Laboratory data

As measured, AgCl (photoexcited carriers, impurity-limited, sample dependent, Hall, 4.2 K) is found to have an electron mobility of 3.8 m²/(V s). As measured, C (diamond, low field) is found to have an electron mobility of 0.18 m²/(V s). Pb0.78Sn0.22Te (3e+14 carriers per cm³, n-type, 0.9 at.% In, Hall, 77 K) was studied experimentally, and its electron mobility equals 1 m²/(V s). GaP (zincblende, 298 K) was studied experimentally, and its electron mobility equals 0.017 m²/(V s). CdTe (high-purity, zone refined, 300 K) was studied experimentally, and its electron mobility equals 0.105 m²/(V s). Hg0.755Cd0.245Te (5.7e+15 carriers per cm³, n-type, Hall, 77 K) was studied experimentally, and its electron mobility equals 2.6 m²/(V s). Ga0.8In0.2Sb (polycrystal, 300 K) was studied experimentally, and its electron mobility equals 0.8 m²/(V s). Hg0.76Cd0.24Te (film, 2e+15 carriers per cm³, n-type, Bi-doped, 200 C Hg-saturated anneal, Hall, 77 K) was studied experimentally, and its electron mobility equals 7.3 m²/(V s). As measured, AlAs (300 K) is found to have an electron mobility of 0.02 m²/(V s). As measured, InSb (lattice mobility, 298 K) is found to have an electron mobility of 7.7 m²/(V s). As measured, Si (n-type, donor-doped) is found to have an electron mobility of 0.13 m²/(V s). As measured, InAs (1e+14 carriers per cm³, Hall, 300 K) is found to have an electron mobility of 3.2 m²/(V s). As measured, InAs (approximate value) is found to have an electron mobility of 3 m²/(V s). C (P63/mmc, 2.5e+18 carriers per cm³, graphite, majority electrons, in the basal plane, Hall, 77 K) was studied experimentally, and its electron mobility equals 4.86 m²/(V s). As measured, Ge (298 K) is found to have an electron mobility of 0.34 m²/(V s). Cd0.19Hg0.81Te (film, 2.5e+16 carriers per cm³, n-type, as-grown by MBE at 160 C, Hall, 77 K) was studied experimentally, and its electron mobility equals 1.1 m²/(V s).